Laboratory data

composition, source, activation energy of diffusion [kcal/mol]
Ta (for C), experimental, 38.5